Measured properties

- Ge (298 K): unit cell (lab-measured) a = 5.66 Å
- RuAsTe (arsenopyrite type, 298 K): unit cell (lab-measured) b = 6.3 Å
- SO3 (β (asbestos-like)): unit cell (lab-measured) a = 6.2 Å, b = 4.06 Å, c = 9.31 Å
- BeO (P63mc, wurtzite, regression of lattice parameter data, value at 0 C, 273 K): unit cell (lab-measured) a = 2.697 Å, c = 4.378 Å
- LaCu5 (P6/mmm, D2d): unit cell (lab-measured) a = 5.18 Å, c = 4.13 Å
- Sn0.948In0.052 (tetragonal): unit cell (lab-measured) a = 5.828 Å, c = 3.182 Å
- Tb(ClO4)3(H2O)6 (Fm-3m): unit cell (lab-measured) a = 11.926 Å
- NbB2 (hexagonal): unit cell (lab-measured) a = 3.085 Å, c = 3.311 Å
- CePdSb (P63mc): unit cell (lab-measured) c = 7.89 Å
- FeOOH (goethite (α)): unit cell (lab-measured) a = 4.6 Å, b = 9.95 Å, c = 3.02 Å
- KBaFe2(PO4)3 (P213, powder, langbeinite type, 4.2 K): unit cell (lab-measured) a = 9.873 Å
- MnP (MnP type, orthorhombic, axes labelled to correspond to NiAs-type a and c, 298 K): unit cell (lab-measured) a = 3.17 Å, c = 5.26 Å
- Ni (P63/mmc, α, hcp): unit cell (lab-measured) a = 2.5 Å, c = 4.09 Å
- Fe2Sc (P63/mmc, MgNi2 type, high-temperature phase): unit cell (lab-measured) a = 4.974 Å, c = 16.29 Å
- K0.6CoO2 (P63/mmc, P2): unit cell (lab-measured) a = 2.843 Å, c = 12.35 Å
- Eu2PCl (Fm-3m, NaCl type): unit cell (lab-measured) a = 6.106 Å
- TiOs (Pm-3m, CsCl): unit cell (lab-measured) a = 3.08 Å
- DyCr3S6 (orthorhombic): unit cell (lab-measured) c = 10.52 Å
- Mn2SiSe4 (orthorhombic): unit cell (lab-measured) c = 6.245 Å
- Co2TiSn (Heusler): unit cell (lab-measured) a = 6.077 Å
- SmFe6Co4SiC0.5 (I41/amd, BaCd11 type): unit cell (lab-measured) a = 9.992 Å, c = 6.477 Å
- Fe3(PO4)2(H2O)4 (ludlamite, 4.2 K): unit cell (lab-measured) a = 10.541 Å, b = 4.638 Å, c = 9.285 Å
- Tm4S3(Si2O7) (tetragonal structure): unit cell (lab-measured) a = 11.581 Å, c = 13.412 Å
- Th (β, bcc): unit cell (lab-measured) a = 4.11 Å